Laboratory data

Measurements on Fe (initial heat of chemisorption, for C2H4) yield a heat of adsorption of 284.3 kJ/mol.
By experiment, one obtains for Pd (dissociative, zero-coverage limit, for H2) a heat of adsorption of 117 kJ/mol.
Measurements on Pd ((100) face, extrapolated to zero coverage, for CO, 300 K) yield a heat of adsorption of 170 kJ/mol.
By experiment, one obtains for Pd ((110) face, low coverage, for CO) a heat of adsorption of 167 kJ/mol.